composition, source, unit cell
YbB4 (tetragonal), measured, "a = 7.01 Å, c = 4 Å"